{"formula": "Re", "source": "experimental", "work function [eV]": 5.1}
{"formula": "La0.5Y0.5B6 (polycrystal, effective, extrapolated to 0 K from 1625-1910 K)", "source": "experimental", "work function [eV]": 3.64}
{"formula": "CoSi2 (polycrystal)", "source": "experimental", "work function [eV]": 4.62}
{"formula": "Si ((111) face, p-type, 1 ohm cm, 7x7 reconstructed, 298 K)", "source": "experimental", "work function [eV]": 5.05}
{"formula": "Nb ((110) face, bcc)", "source": "experimental", "work function [eV]": 4.87}
{"formula": "CrB2 (probably effective work function, type uncertain)", "source": "experimental", "work function [eV]": 3.36}
{"formula": "ZnO (film, polycrystalline)", "source": "experimental", "work function [eV]": 4.71}
{"formula": "Ga (polycrystal)", "source": "experimental", "work function [eV]": 4.32}
{"formula": "Ta", "source": "experimental", "work function [eV]": 4.31}
{"formula": "Ir ((100) face, (1x1) surface)", "source": "experimental", "work function [eV]": 6.15}
{"formula": "Ge (clean surface)", "source": "experimental", "work function [eV]": 4.78}
{"formula": "Cd", "source": "experimental", "work function [eV]": 4.11}
{"formula": "Mo (polycrystal, preferred literature value)", "source": "experimental", "work function [eV]": 4.3}
{"formula": "Cd", "source": "experimental", "work function [eV]": 4.2}
{"formula": "Si (Fd-3m, (100) face, diamond, clean 2x1 reconstructed surface, mean value, shifts about 0.15 eV with strong doping)", "source": "experimental", "work function [eV]": 5}
{"formula": "Ga", "source": "experimental", "work function [eV]": 4.2}
{"formula": "Ga (clean surface in vacuum)", "source": "experimental", "work function [eV]": 4.28}
{"formula": "W (thermionic (Richardson) value for electron-gun filament)", "source": "experimental", "work function [eV]": 4.5}
{"formula": "Zn (polycrystal, less well substantiated)", "source": "experimental", "work function [eV]": 4.33}
{"formula": "C (monolayer, graphene)", "source": "experimental", "work function [eV]": 4.6}
{"formula": "W ((110) face, effective thermionic (Richardson) value, 1860 to 2260 K)", "source": "experimental", "work function [eV]": 5.18}
{"formula": "W ((110) face, bcc, mean of 13 values)", "source": "experimental", "work function [eV]": 5.21}
{"formula": "CdS (P63mc, wurtzite, n-type)", "source": "experimental", "work function [eV]": 4.4}
{"formula": "Ni (Fm-3m, (100) face, fcc)", "source": "experimental", "work function [eV]": 4.89}
{"formula": "ThB6 (cubic hexaboride, Richardson work function, hot cathode surface)", "source": "experimental", "work function [eV]": 2.92}
{"formula": "Ni (film, pure film before Cu addition)", "source": "experimental", "work function [eV]": 4.94}
{"formula": "Cu (polycrystal, fcc)", "source": "experimental", "work function [eV]": 4.65}
{"formula": "Ba", "source": "experimental", "work function [eV]": 2.55}
{"formula": "Li (polycrystal)", "source": "experimental", "work function [eV]": 2.93}
{"formula": "Rh ((111) face)", "source": "experimental", "work function [eV]": 5.5}
{"formula": "Pt", "source": "experimental", "work function [eV]": 5.6}
{"formula": "CaO (film, coating on metal, extrapolated to 0 K from linear high-temperature fit)", "source": "experimental", "work function [eV]": 1.86}